| composition | pressure slope of the gap [meV/GPa], experimental |
|---|---|
| GaAs | 120 |
| SmS (Fm-3m, cubic, 4f-5d transition, optical absorption) | -100 |
| Ga0.5In0.5P (film, ordered epilayer (sample B), linear term of quadratic fit, photoluminescence, 298 K) | 81 |
| GaSb | 145 |
| SiC (F-43m, 3C, from re-analysis of measured pressure data) | -3.4 |
| TmTe (Fm-3m) | -100 |
| GaAs (direct gap, linear term of quadratic fit, optical absorption, 300 K) | 108 |
| GaP (amorphous, film, optical gap, sputtered, fully annealed) | 2 |
| GaAs (amorphous, film, optical (Tauc) gap, hydrostatic, annealed, 298 K) | 7 |
| RbCl (Fm-3m, NaCl structure, from shift of lowest exciton absorption peak, up to 3 kbar, UV absorption under pressure) | 160 |
| InSb (direct, zone-centre minimum) | 142 |
| GaAs (direct E0 gap, linear coefficient) | 108 |
| Ga0.5In0.5Sb | 160 |
| KI (Fm-3m, NaCl structure, from exciton energy shift) | 171 |
| GaAs (direct gap) | 107 |
| ZnS (β) | 57 |
| Cd0.9Mn0.1Se (direct gap, linear coefficient of quadratic fit) | 54 |
| HgTe (inverted Gamma6-Gamma8 gap, lightly doped p-type, derived from transport data, Hall and resistivity analysis, 77.6 K) | 121 |
| Si (indirect gap) | -14 |
| Cd0.95Mn0.05Se (P63mc, wurtzite, linear coefficient at zero pressure of quadratic fit, 0-2 GPa, absorption edge in DAC, 298 K) | 55 |
| CuInSe2 (I-42d, chalcopyrite) | 28 |
| CdS (P63mc, wurtzite, direct gap) | 45 |
| InSb (F-43m, zincblende, direct gap) | 157 |
| ZnTe (F-43m, zincblende, direct gap) | 83 |